Laboratory data

Mn1.4Fe1.6O4 (temperature where magnetisation reaches zero) by measurement -> Curie temperature 479 K
Sn0.95Fe0.05O2 (dilute magnetic doping) by measurement -> Curie temperature 610 K
(Fe0.5Ni0.5)83P17 (amorphous, melt-spun ribbon, glassy state) by measurement -> Curie temperature 483 K
CrUSe3 (Pnma, CrUS3 type, weak ferromagnetic component) by measurement -> Curie temperature 105 K
Ni0.80Fe0.20 (Fm-3m, fcc (A1)) by measurement -> Curie temperature 843 K
GdNi2 (listed as T_C or temperature of peak magnetocaloric effect) by measurement -> Curie temperature 72 K
Ho0.8Gd0.2Al2 (in 19 kOe field) by measurement -> Curie temperature 63 K
Mn2WSn (Fm-3m, L21) by measurement -> Curie temperature 258 K
Fe3C by measurement -> Curie temperature 488 K
EuS (Fm-3m, NaCl type) by measurement -> Curie temperature 16 K
LiFeCo3TeO8 (orthorhombic spinel-derived, magnetic sextet fully gone; transition spread over 122-162 K) by measurement -> Curie temperature 162 K
La2CoMnO6 (double perovskite) by measurement -> Curie temperature 220 K